Laboratory data

When Ca4ErO(BO3)3 is measured, the unit cell is a = 8.075 Å, b = 16.008 Å, c = 3.53 Å.
Researchers measured Ca5Ge2.23Si0.77O11 and found that its unit cell is a = 10.912 Å, b = 8.695 Å, c = 11 Å.
Researchers measured RbMnFeF6 (NH4MnFeF6 type) and found that its unit cell is a = 7.913 Å, b = 12.858 Å, c = 10.619 Å.
When Tb2O2S (P-3m1, powder) is measured, the unit cell is a = 3.824 Å, c = 6.598 Å.
When Ag2HgSnSe4 (orthorhombic) is measured, the unit cell is a = 8.494 Å.
When Al4(PO4)3(OH)3 (trolleite, monoclinic) is measured, the unit cell is b = 7.162 Å.
Researchers measured Fe2O3 (P41212, maghemite, tetragonal) and found that its unit cell is a = 8.349 Å.
Researchers measured Cd10(PO4)6Br2 (apatite) and found that its unit cell is a = 9.733 Å, c = 6.488 Å.
Researchers measured FeAl (Pm-3m, B2) and found that its unit cell is a = 2.91 Å.
When Cs2PuF6 (P-62m, β1) is measured, the unit cell is a = 7.185 Å, c = 4.11 Å.
When Tl2SiS3 (triclinic) is measured, the unit cell is a = 6.699 Å.
When Ga3Rb (I-4m2, Ga3Rb type) is measured, the unit cell is a = 6.315 Å, c = 15 Å.
Researchers measured CeO1.804 (rhombohedral, fluorite-related, equivalent hexagonal subcell of fluorite-related structure, 298 K) and found that its unit cell is a = 3.9 Å, c = 9.538 Å.
Researchers measured KAsO3 (β) and found that its unit cell is a = 14.092 Å, b = 13.099 Å, c = 8.891 Å.
When Al4Si4O10(OH)8 (kaolinite) is measured, the unit cell is a = 5.15 Å, b = 8.95 Å, c = 7.34 Å.
Researchers measured Zr7Ni10 (orthorhombic) and found that its unit cell is c = 9.211 Å.